{"formula": "Si (mean value, 99.2% Si, 273 to 373 K)", "source": "experimental", "heat capacity [J/(mol K)]": 21}
{"formula": "Fe3O4 (magnetite, 273 K)", "source": "experimental", "heat capacity [J/(mol K)]": 139}
{"formula": "CaSO4(H2O)0.5 (β, 298.15 K)", "source": "experimental", "heat capacity [J/(mol K)]": 124}
{"formula": "WC (298 K)", "source": "experimental", "heat capacity [J/(mol K)]": 35}
{"formula": "Ti (labelled as constant-volume specific heat, 300 K)", "source": "experimental", "heat capacity [J/(mol K)]": 25}
{"formula": "V2C (298.15 K)", "source": "experimental", "heat capacity [J/(mol K)]": 56}
{"formula": "SiO2 (α-quartz, 298 K)", "source": "experimental", "heat capacity [J/(mol K)]": 44}
{"formula": "U3O8 (298.15 K)", "source": "experimental", "heat capacity [J/(mol K)]": 237}
{"formula": "CdCO3 (298.15 K)", "source": "experimental", "heat capacity [J/(mol K)]": 82}
{"formula": "ThO2 (300 K)", "source": "experimental", "heat capacity [J/(mol K)]": 62}
{"formula": "Na2O2 (298 K)", "source": "experimental", "heat capacity [J/(mol K)]": 91}
{"formula": "UN (recommended average, 298 K)", "source": "experimental", "heat capacity [J/(mol K)]": 48}